Values from experiment

Experiment gives Ca8Y2Si2P4O24(OH)2 (apatite) a unit cell of a = 9.41 Å, c = 6.87 Å. Experiments find that SnS (B29) has a unit cell of a = 4.329 Å, b = 11.192 Å, c = 3.984 Å. Experiment gives Na2Y8(SiO4)6(OH)2 (P63/m, apatite) a unit cell of a = 9.34 Å, c = 6.78 Å. Experiment gives InPO4(H2O)2 (orthorhombic) a unit cell of a = 10.36 Å, b = 8.84 Å, c = 10.19 Å. Experiment gives Sc2FeRu4RhB2 (P4/mbm, 298 K) a unit cell of a = 9.322 Å, c = 3.012 Å. Experiments find that GdCrB4 (powder, YCrB4 type) has a unit cell of b = 11.55 Å, c = 3.485 Å. Experiment gives InAs (F-43m, zincblende) a unit cell of a = 6.059 Å. Experiment gives CuInSe2 (I-42d, chalcopyrite) a unit cell of a = 5.76 Å.